## ZrO2 (ceramic, tetragonal, 298 K)
Experimental results
heat capacity: 52 J/(mol K)

## U (Cmcm, A20)
Experimental results
heat capacity: 27 J/(mol K)

## Pt (Fm-3m, fcc)
Experimental results
heat capacity: 25 J/(mol K)

## Mn
Experimental results
heat capacity: 27 J/(mol K)

## CuSO4 (300 K)
Experimental results
heat capacity: 99 J/(mol K)

## CaSO3 (298 K)
Experimental results
heat capacity: 92 J/(mol K)

## CoS2 (298 K)
Experimental results
heat capacity: 68 J/(mol K)

## Na2TiO3 (A, 298 K)
Experimental results
heat capacity: 131 J/(mol K)

## PbTe (Fm-3m, rocksalt, 300 K)
Experimental results
heat capacity: 50 J/(mol K)

## W (mean over range, 273 to 373 K)
Experimental results
heat capacity: 26 J/(mol K)

## Cr2O3 (298 K)
Experimental results
heat capacity: 119 J/(mol K)

## Mg (mean over range, 273 to 373 K)
Experimental results
heat capacity: 25 J/(mol K)

## NaAlO2 (298.15 K)
Experimental results
heat capacity: 73 J/(mol K)

## Fe(OH)3 (298 K)
Experimental results
heat capacity: 102 J/(mol K)

## MgO (mean over 0-100 C, 273 to 373 K)
Experimental results
heat capacity: 37 J/(mol K)

## K (293 K)
Experimental results
heat capacity: 30 J/(mol K)